compound	formation enthalpy (experimental) [kJ/mol]
ZrO2 (α, 298 K)	-1100.8
CuCl2(H2O)2 (298 K)	-808